Laboratory data

As measured, MnO(OH) (P21/c, manganite) is found to have a density of 4.33 g/cm³.

As measured, Rb2Ag2GeS4 (monoclinic, X-ray density) is found to have a density of 4.159 g/cm³.

Ca6Al5Si2O16Cl3 (I-43d, wadalite, X-ray density) was studied experimentally, and its density equals 3.06 g/cm³.

As measured, Ni (initial density of shock samples) is found to have a density of 8.87 g/cm³.

Zn(OH)2 was studied experimentally, and its density equals 3.03 g/cm³.

CaTiSiO5 was studied experimentally, and its density equals 3.5 g/cm³.

CdSiAs2 (chalcopyrite) was studied experimentally, and its density equals 5.117 g/cm³.

NaI (Tl-activated, about 0.1 mol%) was studied experimentally, and its density equals 3.7 g/cm³.

As measured, BN (graphite-like, crystal specific gravity) is found to have a density of 2.25 g/cm³.

CaO (cubic, 293 K) was studied experimentally, and its density equals 3.4 g/cm³.

SiO2 (β1-tridymite (middle tridymite)) was studied experimentally, and its density equals 2.3 g/cm³.

As measured, Hg (solid, 234.35 K) is found to have a density of 14.193 g/cm³.

Ni3B was studied experimentally, and its density equals 8.19 g/cm³.

As measured, Al23O27N5 (ceramic, spinel) is found to have a density of 3.68 g/cm³.

As measured, NiFe2O4 (trevorite) is found to have a density of 5.35 g/cm³.

CoF2(H2O)4 (orthorhombic) was studied experimentally, and its density equals 2.19 g/cm³.

As measured, Sc2Fe3Si5 (P4/mnc) is found to have a density of 4.82 g/cm³.

CrSi2 (300 K) was studied experimentally, and its density equals 4.98 g/cm³.

As measured, Ca5(SiO4)2(SO4) (ternesite, orthorhombic) is found to have a density of 2.94 g/cm³.

Na2Ca2(Al2Si3O10)3(H2O)8 (C2, mesolite) was studied experimentally, and its density equals 2.26 g/cm³.

Fe2O3 (γ (maghemite, defect spinel)) was studied experimentally, and its density equals 4.88 g/cm³.

As measured, TaSi2 (hexagonal) is found to have a density of 9.2 g/cm³.

Na2SO4(H2O)10 (Glauber's salt) was studied experimentally, and its density equals 1.464 g/cm³.

LiYF4 (tetragonal, Nd-doped) was studied experimentally, and its density equals 3.99 g/cm³.

WS2 (P63/mmc, molybdenite, 299 K) was studied experimentally, and its density equals 7.7325 g/cm³.

SrYb2S4 (I-43d, Th3P4 type) was studied experimentally, and its density equals 6.2 g/cm³.

As measured, Mo is found to have a density of 10.4 g/cm³.

NbC (Fm-3m, NaCl type) was studied experimentally, and its density equals 7.85 g/cm³.

As measured, NaFe2Al(PO4)3 (ferrorosemaryite, calculated from X-ray cell) is found to have a density of 3.62 g/cm³.

As measured, Bi4Si3O12 is found to have a density of 6.8 g/cm³.

As measured, BaGeSe3 (orthorhombic, calculated from lattice parameters) is found to have a density of 4.93 g/cm³.

Sb2S3 (stibnite, specific gravity of mineral) was studied experimentally, and its density equals 4.63 g/cm³.